| Crystal | Band gap (eV) |
|---|---|
| Hg3Te2UCl6 | 2.6 |
| HgCr2Se4 | 0.84 |
| Hg3S2I2 | 2.25 |
| Hg7InS6Cl5 | 2.54 |